Values from experiment

Measurements on CaF2 (Fm-3m, fluorite) yield a bulk modulus of 82.71 GPa. By experiment, one obtains for SiO2 (P42/mnm, stishovite) a bulk modulus of 305 GPa. By experiment, one obtains for Au (Fm-3m, fcc, isothermal) a bulk modulus of 163 GPa. Measurements on Rb6.15Si46 (298 K) yield a bulk modulus of 59 GPa. Measurements on FeO (powder, wüstite, 298 K) yield a bulk modulus of 142 GPa. Measurements on PbBi2S4 (orthorhombic) yield a bulk modulus of 43.9 GPa. Measurements on Cu (cold-worked) yield a bulk modulus of 140 GPa. By experiment, one obtains for CaSO4 (anhydrite, isotropic polycrystalline average) a bulk modulus of 62.1 GPa. Measurements on MgO (adiabatic, from single-crystal elastic constants, 240 K) yield a bulk modulus of 155.7 GPa. By experiment, one obtains for WC (P-6m2, WC type) a bulk modulus of 384 GPa. By experiment, one obtains for Zn (isothermal, 600 K) a bulk modulus of 50.7 GPa. Measurements on KCl0.402Br0.598 (adiabatic, 298 K) yield a bulk modulus of 16.45 GPa. By experiment, one obtains for RbCaF3 (Pm-3m, perovskite, adiabatic, 298 K) a bulk modulus of 50.33 GPa. Measurements on Fe0.94Si0.06 (cubic, adiabatic, 298 K) yield a bulk modulus of 163.7 GPa. By experiment, one obtains for BAs (cubic) a bulk modulus of 142 GPa. Measurements on C (amorphous, amorphous carbon) yield a bulk modulus of 11.4 GPa.